Experimental results

## BeAl2O4 (olivine, 298 K)
Experimental results
density: 3.72 g/cm³

## Pu (C2/m, beta, body-centered monoclinic, high-temperature phase, not at room temperature)
Experimental results
density: 17.7 g/cm³

## ZnS (Ag-activated, 300 K)
Experimental results
density: 4.09 g/cm³

## YbF2 (293 K)
Experimental results
density: 7.985 g/cm³

## PuC (Pu-238)
Experimental results
density: 13.6 g/cm³

## Pr2Pb(GeS4)2 (trigonal, calculated from X-ray cell)
Experimental results
density: 4.721 g/cm³

## Mg3Si2O5(OH)4 (Cc, clinochrysotile, synthetic, calculated from X-ray cell)
Experimental results
density: 2.63 g/cm³

## C (graphite, 298 K)
Experimental results
density: 2.262 g/cm³